Experimental results

Researchers measured Cu (approximate typical value) and found that its density is 8.9 g/cm³. Researchers measured PbCO3 (Pnma, cerussite, aragonite type, specific gravity) and found that its density is 6.5 g/cm³. Researchers measured KNO2 (specific gravity) and found that its density is 1.9 g/cm³. Researchers measured SiO2 (amorphous, synthetic quartz glass) and found that its density is 2.2 g/cm³. When InLaS3 (Pbam, orthorhombic, directly measured density) is measured, the density is 4.7 g/cm³. When Pd2Si (hexagonal) is measured, the density is 9.5 g/cm³. Researchers measured Ba12Sn4S23 (monoclinic) and found that its density is 4.3 g/cm³. Researchers measured KAlSi3O8 (orthoclase, natural mineral, specific gravity) and found that its density is 2.5 g/cm³.